Measured properties

formula & method & Vickers hardness [kgf/mm²] \\
\hline
Mo2C & experiment & 1500 \\
Ag2Te (hessite) & experiment & 33 \\
MoC (simple hexagonal) & experiment & 2250 \\
VC (film, fcc) & experiment & 2800 \\
HfC (microhardness, load-dependent, approximate guide value) & experiment & 2800 \\
NbSi2 (P6222, CrSi2 type (C40)) & experiment & 1050 \\
PuCo2 (Fd-3m, Cu2Mg type) & experiment & 625 \\
Ca5(PO4)3F (apatite) & experiment & 530 \\